Reported measurements

Task: give the experimental result for Fe (low-angle boundary, misorientation 2.13 deg).
Answer: grain-boundary energy 0.23 J/m²

Task: give the experimental result for Pt (polycrystal, average high-angle boundaries, 1573 K).
Answer: grain-boundary energy 0.66 J/m²

Task: give the experimental result for Nb (high-angle boundary, from groove-angle ratio and measured surface energy, 2523 K).
Answer: grain-boundary energy 0.76 J/m²

Task: give the experimental result for Sn (grain boundary).
Answer: grain-boundary energy 0.16 J/m²

Q: What grain-boundary energy has been measured for Mo (polycrystal, average high-angle boundaries, 2623 K)?
A: 0.57 J/m².